{"formula": "W (at 488 nm)", "source": "measured", "extinction coefficient": 2.64}
{"formula": "LiNbO3 (at 100000 nm, in the basal plane)", "source": "measured", "extinction coefficient": 0.7}
{"formula": "Nb (at 622 nm, bulk sample)", "source": "measured", "extinction coefficient": 2.52}
{"formula": "CoSi2 (Fm-3m, at 620 nm, fluorite)", "source": "measured", "extinction coefficient": 1.817}
{"formula": "SiO (amorphous, at 124 nm)", "source": "measured", "extinction coefficient": 0.6843}
{"formula": "Cu (at 632.8 nm, 298 K)", "source": "measured", "extinction coefficient": 3.4081}
{"formula": "CdTe (at 551 nm)", "source": "measured", "extinction coefficient": 0.411}
{"formula": "Al (film, at 380 nm)", "source": "measured", "extinction coefficient": 4.25}